CdFeSnS4 | lab-measured | Curie temperature 145 K